Measured properties

- NbSi2 (film, formed by reacting metal on polysilicon): resistivity (measured) 50 μΩ cm
- Hf (473 K): resistivity (measured) 62.4 μΩ cm
- Fe (bulk metal, 273 K): resistivity (measured) 8.6 μΩ cm
- Cu0.706Zn0.294 (293 K): resistivity (measured) 6.2 μΩ cm
- Al (conductivity, commercial purity, hard-drawn, 293 K): resistivity (measured) 2.82 μΩ cm
- VC (cubic): resistivity (measured) 98 μΩ cm
- Au0.927Cr0.073 (resistance alloy, 2.05 wt% Cr): resistivity (measured) 33 μΩ cm
- Ni0.388Fe0.612 (technical alloy): resistivity (measured) 60 μΩ cm
- Ti3GeC2 (312 MAX phase, 300 K): resistivity (measured) 28 μΩ cm
- UAl3 (Pm-3m, AuCu3 type, 300 K): resistivity (measured) 205 μΩ cm
- Cu0.935Ni0.065 (composition converted from weight percent): resistivity (measured) 9.93 μΩ cm
- Mo3Al (293 K): resistivity (measured) 45.9 μΩ cm
- ZrC (fcc, pyrolytic deposit): resistivity (measured) 63 μΩ cm
- Fe0.942Si0.058 (pore-free material): resistivity (measured) 60 μΩ cm
- Fe (673 K): resistivity (measured) 43.29 μΩ cm
- Cu (hard-drawn, 293 K): resistivity (measured) 1.77 μΩ cm